Measured properties

[experimental] Er (polycrystal, provisional recommended value, 600 K): linear thermal expansion coefficient = 11.2 10⁻⁶/K
[experimental] Te (P3121, in the basal plane): linear thermal expansion coefficient = 27.5 10⁻⁶/K
[experimental] SiC (ceramic, 98% pure, 293 to 1273 K): linear thermal expansion coefficient = 4 10⁻⁶/K
[experimental] Ta (700 K): linear thermal expansion coefficient = 7 10⁻⁶/K
[experimental] CaO (293 to 1273 K): linear thermal expansion coefficient = 14.2 10⁻⁶/K
[experimental] Gd2O3 (C2/m, monoclinic): linear thermal expansion coefficient = 9.05 10⁻⁶/K
[experimental] Si3N4 (ceramic, hot-pressed, 293 to 1270 K): linear thermal expansion coefficient = 3.3 10⁻⁶/K
[experimental] Cr3B4 (Immm, Ta3B4 type): linear thermal expansion coefficient = 11.8 10⁻⁶/K
[experimental] SrAl2Si2O8 (hexacelsian): linear thermal expansion coefficient = 8 10⁻⁶/K
[experimental] Cd (in the basal plane, 293 to 373 K): linear thermal expansion coefficient = 21.4 10⁻⁶/K
[experimental] CrB2 (273 to 1473 K): linear thermal expansion coefficient = 11 10⁻⁶/K
[experimental] Th (300 K): linear thermal expansion coefficient = 11.4 10⁻⁶/K